Measured properties

Task: give the experimental result for NiSi (film, at 1549.8 nm, polycrystalline film).
Answer: extinction coefficient 4.73

Task: give the experimental result for SiO (at 240 nm).
Answer: extinction coefficient 0.7

Q: What extinction coefficient has been measured for InSb (at 5000 nm)?
A: 0.091.

Task: give the experimental result for SiO2 (amorphous, at 7000 nm, fused quartz).
Answer: extinction coefficient 0.01